Laboratory data

As measured, Ti3Al (P63/mmc, DO19) is found to have a melting point of 1600 °C.
VC (face-centered cubic, approximate) was studied experimentally, and its melting point equals 2750 °C.
S2Cl2 was studied experimentally, and its melting point equals -79 °C.
PbO was studied experimentally, and its melting point equals 897 °C.
PuSi2 (body-centred tetragonal, in N2) was studied experimentally, and its melting point equals 1638 °C.
Sb2S3 (Pnma, D5_8 type) was studied experimentally, and its melting point equals 546 °C.
As measured, FeO (wüstite) is found to have a melting point of 1420 °C.
Ho2Sn3Se9 (incongruent) was studied experimentally, and its melting point equals 800 °C.
As measured, Pt0.848Ir0.152 (liquidus, 15 wt% Ir) is found to have a melting point of 1800 °C.
As measured, Ca3Al2Si3O12 is found to have a melting point of 1250 °C.
NdTe (Fm-3m, NaCl type) was studied experimentally, and its melting point equals 2025 °C.
Pd0.692Pt0.213Au0.095 was studied experimentally, and its melting point equals 1500 °C.